Experimental results

MoSi2 (ceramic, tetragonal) was studied experimentally, and its linear thermal expansion coefficient equals 8.1 10⁻⁶/K.
Tl (P63/mmc, polycrystal, hcp, averaged from single-crystal data, 200 K) was studied experimentally, and its linear thermal expansion coefficient equals 28 10⁻⁶/K.
As measured, CdS is found to have a linear thermal expansion coefficient of 6 10⁻⁶/K.
As measured, U (P42/mnm, beta, tetragonal, along a, 935 to 1045 K) is found to have a linear thermal expansion coefficient of 22.8 10⁻⁶/K.
As measured, Al2O3 (R-3c, corundum, in the basal plane, 294 K) is found to have a linear thermal expansion coefficient of 4.3 10⁻⁶/K.
Si (polycrystal, probably mean to high temperature) was studied experimentally, and its linear thermal expansion coefficient equals 3.8 10⁻⁶/K.
As measured, CaSO4(H2O)2 (principal expansion coefficient, perpendicular to layers, along principal axis 2) is found to have a linear thermal expansion coefficient of 42 10⁻⁶/K.
CaWO4 (tetragonal, along c) was studied experimentally, and its linear thermal expansion coefficient equals 18.7 10⁻⁶/K.
As measured, Zn (293 K) is found to have a linear thermal expansion coefficient of 26.7 10⁻⁶/K.
As measured, Si3N4 (ceramic, bulk density 3.31 g/cm3) is found to have a linear thermal expansion coefficient of 3 10⁻⁶/K.
As measured, Ir (273 to 1473 K) is found to have a linear thermal expansion coefficient of 8.2 10⁻⁶/K.
As measured, Sn (I41/amd, β (white tin), tetragonal) is found to have a linear thermal expansion coefficient of 22.4 10⁻⁶/K.
As measured, Zr2(WO4)(PO4)2 (ceramic, orthorhombic, no sintering additive, about 75% dense, 298 to 1003 K) is found to have a linear thermal expansion coefficient of -2.325 10⁻⁶/K.
As measured, PbSiO3 (amorphous) is found to have a linear thermal expansion coefficient of 9.1 10⁻⁶/K.
As measured, Y (in the basal plane, 298 K) is found to have a linear thermal expansion coefficient of 4.5 10⁻⁶/K.
As measured, Kr (solid, 60 K) is found to have a linear thermal expansion coefficient of 301 10⁻⁶/K.
Al2O3 (ceramic, 99.6% Al2O3 substrate, 298 to 873 K) was studied experimentally, and its linear thermal expansion coefficient equals 7.5 10⁻⁶/K.
ZrSiO4 (I41/amd, zircon, along c, 293 K) was studied experimentally, and its linear thermal expansion coefficient equals 6 10⁻⁶/K.
As measured, CsNO3 (trigonal, below transition to cubic, along c) is found to have a linear thermal expansion coefficient of 71.4 10⁻⁶/K.
Fe2SiO4 (fayalite, 373 to 1373 K) was studied experimentally, and its linear thermal expansion coefficient equals 10.2 10⁻⁶/K.
As measured, Sn (α (grey tin)) is found to have a linear thermal expansion coefficient of 5.3 10⁻⁶/K.
As measured, Al2O3 (R-3c, α (corundum), 1273 K) is found to have a linear thermal expansion coefficient of 8 10⁻⁶/K.
As measured, Si3N4 (ceramic, hot-pressed, fully dense, 293 to 1273 K) is found to have a linear thermal expansion coefficient of 2.5 10⁻⁶/K.
As measured, SrB2Si2O8 (powder, pekovite, along a, 303 K) is found to have a linear thermal expansion coefficient of 6.5 10⁻⁶/K.